Measured properties

composition & method & melting point [°C] \\
\hline
Y2O3 & experiment & 2415 \\
CdSb (orthorhombic) & experiment & 456 \\
Cr (0.3% Fe impurity, Ar atmosphere) & experiment & 1903 \\
AsF5 & experiment & -80.3 \\
Sn2P2S6 & experiment & 775 \\
Sn (white) & experiment & 232.7 \\
TaC0.8 & experiment & 4000 \\
KF & experiment & 857 \\